Experimental results

compound & method & bond length [Å] \\
\hline
KGa2Cl7 (mean terminal bond in M2X7 anion, for Ga-Cl) & experiment & 2.1 \\